Values from experiment

compound, source, Poisson's ratio
"Mg2Al4Si5O18 (ceramic, cordierite, 296 K)", measured, 0.31
"Si3N4 (ceramic, β, hot-pressed, MgO additive, minor oxynitride and WC inclusions)", measured, 0.26
"Cu (fcc, 293 K)", measured, 0.34
"SiO2 (amorphous, 298 K)", measured, 0.19
Ta4AlC3 (β), measured, 0.23
"Si3N4 (ceramic, α, hexagonal)", measured, 0.24
Ni (fcc), measured, 0.3
"InP (equals C12/(C11+C12), along [100])", measured, 0.36
"ZnS (polycrystal, CVD)", measured, 0.27
"Fe60Ni20B20 (amorphous, 298 K)", measured, 0.36
"Fe (polycrystal, annealed, 298 K)", measured, 0.29
"Rh (Fm-3m, fcc)", measured, 0.27
"CaCO3 (R-3c, calcite)", measured, 0.32
"SiC (β, cubic)", measured, 0.19
ZrO2 (monoclinic), measured, 0.25
"Cu0.706Zn0.294 (polycrystal, 70/30 brass by weight, 293 K)", measured, 0.35
"Si3N4 (ceramic, sintered reaction-bonded, average of commercial grades)", measured, 0.28
Cu (isotropic), measured, 0.34
ZrC (298 K), measured, 0.2
Pd77.5Ag6Si16.5 (amorphous), measured, 0.4
"Ge (Fd-3m, diamond, 300 K)", measured, 0.26
"AlN (P63mc, wurtzite)", measured, 0.24
"SiO2 (P42/mnm, stishovite, isotropic aggregate average from single-crystal elastic constants, 298 K)", measured, 0.22
"Cu (Fm-3m, fcc)", measured, 0.34
Ho (hcp), measured, 0.24
"LiYF4 (I41/a, scheelite, Nd-doped)", measured, 0.33
SrO, measured, 0.21
"TiC (-S12/S11, from single-crystal elastic constants, along [100], 298 K)", measured, 0.19
Al68.7Pd21.7Mn9.6 (icosahedral quasicrystal), measured, 0.28
"Zr (commercially pure, grade 702, 298 K)", measured, 0.35
"Pd77.5Ag6Si16.5 (amorphous, 298 K)", measured, 0.41
"Pt (Fm-3m, fcc)", measured, 0.38